Measured properties

composition & method & melting point [°C] \\
\hline
Tl2TeCl6 & experiment & 488 \\
HgCl2 & experiment & 280 \\
Pb (commercial purity, approximate) & experiment & 327 \\
NiAl2O4 (Fd-3m, spinel) & experiment & 2030 \\